Experimental results

- GaAs (acceptor, for Au): defect level above the valence band (lab-measured) 0.05 eV
- InP (for Cr): defect level above the valence band (lab-measured) 0.96 eV
- CdTe (after neutron or electron irradiation, for complex including Cd vacancy): defect level above the valence band (lab-measured) 0.17 eV
- Ge (acceptor, second Au level, for Au): defect level above the valence band (lab-measured) 0.15 eV
- GaAs (acceptor, on Ga site, for Zn): defect level above the valence band (lab-measured) 0.031 eV
- Si (interstitial, for Mn): defect level above the valence band (lab-measured) 0.27 eV
- Ge (acceptor, lower of two levels, for Mn): defect level above the valence band (lab-measured) 0.16 eV
- GaN (acceptor, on Ga site, activation energy, for Mg): defect level above the valence band (lab-measured) 0.16 eV